Reported measurements

| formula | shear modulus [GPa], experimental |
|---|---|
| Mg3Al2Si3O12 (Ia-3d, pyrope, garnet, 298 K) | 92 |
| Zn (averaged experimental value referred to 0 K, 0 K) | 44.82 |